- K2Mg(H2O)6(SO4)2 (picromerite): unit cell (experimental) a = 9.07 Å, b = 12.21 Å, c = 6.11 Å
- Ru(NH3)6Cl2 (Fm-3m): unit cell (experimental) a = 10.04 Å
- TiSi2 (C54): unit cell (experimental) a = 8.28 Å, b = 4.8 Å, c = 8.55 Å
- ZnS (B5): unit cell (experimental) a = 3.81 Å, c = 12.44 Å
- PdP2 (PdP2 type, 298 K): unit cell (experimental) c = 6.21 Å
- CrTm2S4 (orthorhombic, cell with halved c): unit cell (experimental) a = 12.44 Å, b = 12.44 Å
- HfS2 (P-3m1, CdI2 type): unit cell (experimental) a = 3.62 Å, c = 5.82 Å
- ThCl4 (tetragonal): unit cell (experimental) a = 8.47 Å, c = 7.47 Å
- Bi8Se9: unit cell (experimental) a = 4.16 Å, c = 97.4 Å
- Gd2(Fe0.97Mo0.03)17 (R-3m, powder, Th2Zn17 type): unit cell (experimental) a = 8.53 Å, c = 12.46 Å
- Se (hex): unit cell (experimental) a = 4.36 Å
- Ti2Co (cubic): unit cell (experimental) a = 11.3 Å
- XeF6 (phase IV, cubic): unit cell (experimental) a = 25.06 Å
- MgCO3(H2O)5 (lansfordite): unit cell (experimental) a = 12.48 Å, b = 7.63 Å, c = 7.35 Å
- Pb(Mn0.3333Nb0.6667)0.05(Zr0.45Ti0.55)0.95O3 (tetragonal): unit cell (experimental) a = 4.02 Å, c = 4.13 Å
- Pb9Sb8S21 (semseyite): unit cell (experimental) a = 13.63 Å
- Pb3Bi2S6 (lillianite): unit cell (experimental) a = 13.52 Å, b = 20.61 Å, c = 4.11 Å
- Si5.249Al0.751O0.751N7.249 (ceramic, β-SiAlON, phase in hot-pressed SiAlON/BAS ceramic, z from source): unit cell (experimental) a = 7.63 Å, c = 2.92 Å
- CoSn (P6/mmm, B35): unit cell (experimental) a = 5.27 Å, c = 4.25 Å
- Mg(PO3)2: unit cell (experimental) a = 9.66 Å, b = 8.84 Å, c = 4.98 Å
- CuInSe2 (sphalerite): unit cell (experimental) a = 5.8 Å
- CuGaTe2 (I-42d, chalcopyrite): unit cell (experimental) a = 6.01 Å, c = 11.92 Å
- Os3Be17 (Im-3, Ru3Be17 type): unit cell (experimental) a = 11.34 Å
- Sr3GaN3 (hexagonal, 235 K): unit cell (experimental) a = 7.58 Å, c = 5.41 Å